Measured properties

Experiments find that CuFeS2 (I-42d, chalcopyrite) has a Debye temperature of 294 K.

Experiment gives K (approximate value) a Debye temperature of 100 K.

Experiment gives Ba8Cu5Si6Ge35 (type-I clathrate, diffraction) a Debye temperature of 270 K.

Experiments find that In (tetragonal) has a Debye temperature of 109 K.

Experiments find that Ge (Fd-3m, diamond, low-temperature limit, calorimetric) has a Debye temperature of 374 K.

Experiments find that Pb0.884Cd0.116Te (overall, from mean square displacements, diffraction) has a Debye temperature of 130.1 K.

Experiment gives Nb0.21Re0.16Zr0.2Hf0.23Ti0.2 (calorimetric) a Debye temperature of 254.6 K.

Experiment gives Ni (limit at 0 K, calorimetric) a Debye temperature of 441 K.